Values from experiment

composition & method & refractive index \\
\hline
Gd3Sc2Ga3O12 (Nd-doped) & experiment & 1.9 \\
PbFe6(SO4)4(OH)12 (at 589 nm, least principal value) & experiment & 1.8 \\
GdF3 (at 589 nm, least principal value) & experiment & 1.6 \\
CaSiO3 (at 589 nm, wollastonite-Tc (triclinic), middle principal value) & experiment & 1.6 \\
Al2Si2O6(OH)2 (at 589 nm, pianlinite, single value) & experiment & 1.5 \\
CaFeSiO4 (at 589 nm, olivine, middle principal value) & experiment & 1.7 \\
H2O (at 589 nm, hexagonal ice, along c, 269.55 K) & experiment & 1.3 \\
BeAl2O4 (at 589 nm, chrysoberyl, second yellow gem, greatest principal value) & experiment & 1.8 \\
Na21Mg(SO4)10Cl3 (at 589 nm, d'ansite, natural) & experiment & 1.5 \\
SiO2 (amorphous, film, at 193 nm, reactive evaporation at 300 C, packing density 0.92) & experiment & 1.6 \\
Al2O3 (at 632.8 nm, ruby, in the basal plane) & experiment & 1.8 \\
Ca2Mn3(PO4)3O2(H2O)3 (P21/c, at 589 nm, pararobertsite, least principal value) & experiment & 1.8 \\
Tl2Fe(SO4)2(H2O)6 (at 589 nm, least principal value) & experiment & 1.6 \\
KNO3 (Pnma, at 687 nm, niter, least principal value) & experiment & 1.3 \\
Te (at 8000 nm, in the basal plane) & experiment & 4.8 \\
KMgClSO4(H2O)3 (at 589 nm, kainite, greatest principal value) & experiment & 1.5 \\
ScPO4(H2O)2 (at 589 nm, kolbeckite, middle principal value) & experiment & 1.6 \\
SiO2 (amorphous, film, lithography context) & experiment & 1.4 \\
BN (at 589 nm, hexagonal, graphite type, along c) & experiment & 1.7 \\
CaCO3 (R-3c, powder, calcite, single typical value for filler powder) & experiment & 1.6 \\
BeAl2O4 (at 589 nm, chrysoberyl, alexandrite, trace Cr, Burma, greatest principal value) & experiment & 1.8 \\
CaSiO3 (at 589 nm, wollastonite, middle principal value) & experiment & 1.6 \\
GaP (at 540 nm, cubic, -43m) & experiment & 3.5 \\
Pt(NH3)2(NO2)2 (isomer with NH3 trans to NH3, middle principal value) & experiment & 1.8 \\
S (native sulphur) & experiment & 2 \\
SiC (4H, in the basal plane) & experiment & 2.7 \\
ZrO2 (at 589 nm, monoclinic, middle principal value) & experiment & 2.2 \\
CuAl6(PO4)4(OH)8(H2O)4 (at 589 nm, turquoise, least principal value) & experiment & 1.6 \\
KAl2(PO4)2(OH)(H2O)2 (at 589 nm, greatest principal value) & experiment & 1.5 \\
Mg0.032Fe1.968SiO4 (Pnma, at 589 nm, olivine, least principal value) & experiment & 1.8 \\
GaP (at 633 nm, cubic -43m) & experiment & 3.3 \\
Ca2SiO4 (Pnnm, at 589 nm, β, least principal value) & experiment & 1.7 \\